Measured properties

[experimental] Co5Ge7 (I4mm, tetragonal): unit cell = a = 7.641 Å, c = 5.814 Å
[experimental] Ti2AlN (hexagonal H phase): unit cell = a = 2.994 Å
[experimental] GeTe (R3m, trigonal): unit cell = c = 10.66 Å
[experimental] Ba0.8Dy0.2CoO3 (powder, orthorhombic, nominal oxygen content): unit cell = a = 5.4 Å, b = 5.72 Å, c = 7.58 Å
[experimental] SmAl12O18N (hexagonal): unit cell = a = 5.567 Å
[experimental] Cu2SnTe3 (298 K): unit cell = a = 6.048 Å
[experimental] NdFeZn2Al8TiO19 (P63/mmc, powder, magnetoplumbite): unit cell = a = 5.624 Å, c = 22.092 Å
[experimental] KHSO4 (mercallite): unit cell = a = 9.794 Å, b = 18.96 Å, c = 8.411 Å
[experimental] MgLa6Ge2S14 (hexagonal): unit cell = c = 5.814 Å
[experimental] Mn3SbN (P4/mmm, polycrystal, tetragonal antiperovskite, 298 K): unit cell = a = 4.18 Å, c = 4.277 Å
[experimental] MgO (fcc): unit cell = a = 4.2 Å
[experimental] AgPt3 (γ, cP4): unit cell = a = 3.9 Å
[experimental] Ba(La0.67W0.33)O3 (Fm-3m, (NH4)3FeF6 structure, ordered perovskite): unit cell = a = 8.58 Å
[experimental] PbCrO3 (Pm-3m, powder, cubic perovskite): unit cell = a = 4 Å
[experimental] Zr3Rh5 (quenched from 1500 C): unit cell = a = 8.663 Å, b = 6.986 Å, c = 8.622 Å
[experimental] CuCe3GeS7 (hexagonal): unit cell = a = 10.21 Å